Reported measurements

Q: What pressure derivative of the bulk modulus has been measured for ZnTe?
A: 4.9.

Task: give the experimental result for MnS (alabandite).
Answer: pressure derivative of the bulk modulus 3.3